Measured properties

## SbSI (Pna21, ferroelectric (phase II), for Sb-S, 278 K)
Lab-measured results
bond length: 2.5 Å

## KAl3(OH)6(SO4)2 (R3m, for K-O)
Lab-measured results
bond length: 2.8 Å

## Na2SO4 (Fddd, thenardite, for S-O)
Lab-measured results
bond length: 1.5 Å

## NaF (cation-anion distance, half the cubic cell edge, for Na-F)
Lab-measured results
bond length: 2.3 Å

## NaInSe2 (R-3m, α-NaFeO2 type, octahedral In, for In-Se)
Lab-measured results
bond length: 2.8 Å

## Mg2SiO4 (Pnma, forsterite, Mg2-O2, for Mg-O)
Lab-measured results
bond length: 2 Å

## Zr0.942Y0.058O1.971 (P42/nmc, tetragonal, 3 mol% Y2O3, for Zr-O)
Lab-measured results
bond length: 2.1 Å

## IrSb3 (Im-3, skutterudite, shorter side of pnicogen rectangle, for Sb-Sb)
Lab-measured results
bond length: 2.9 Å